Experimental results

[experimental] Si (Fd-3m, diamond cubic, 673 K): Vickers hardness = 5.6 GPa